Experimental results

Al2O3 (R-3c, corundum) by measurement -> static permittivity 9.9